Laboratory data

## Er
Measured results
Vickers hardness: 44 kgf/mm²

## Ir (Fm-3m, fcc)
Measured results
Vickers hardness: 220 kgf/mm²

## Ni (10 g load, mechanically polished)
Measured results
Vickers hardness: 124 kgf/mm²